Laboratory data

NaOH (O 1s, average of database entries, for O) by measurement -> core-level binding energy 532.8 eV
Cs2Mo(NO)2Cl4 (Mo 3d5/2, for Mo) by measurement -> core-level binding energy 231.3 eV
CaZrO3 (2p3/2, C1s at 285.0 eV, for Ca) by measurement -> core-level binding energy 346.8 eV
Nd(OH)3 (1s, in surface oxide layer on MgNd alloy, for O) by measurement -> core-level binding energy 532 eV
SbSI (powder, 2p, C 1s at 284.5 eV, for S) by measurement -> core-level binding energy 161.2 eV
NiO (Ni 2p3/2, for Ni) by measurement -> core-level binding energy 854.5 eV
Zn (2p3/2, apparently relative to vacuum level, for Zn) by measurement -> core-level binding energy 1026.3 eV
Na2SnO3 (Sn 3d5/2, for Sn) by measurement -> core-level binding energy 486.2 eV
Mg3Nd2(NO3)12(H2O)24 (3d5/2, relative to vacuum level, for Nd) by measurement -> core-level binding energy 988.8 eV
FeO (2p3/2, for Fe) by measurement -> core-level binding energy 709.3 eV
WOCl4 (4f7/2, for W) by measurement -> core-level binding energy 37.1 eV
AgO (3d5/2, for Ag) by measurement -> core-level binding energy 367.3 eV
MoSe2 (film, 3d3/2, for Mo) by measurement -> core-level binding energy 231.7 eV
CaO (film, 2p3/2, for Ca) by measurement -> core-level binding energy 346 eV
BiOCl (powder, 4f7/2, for Bi) by measurement -> core-level binding energy 159 eV
Bi (5s1/2, for Bi) by measurement -> core-level binding energy 160 eV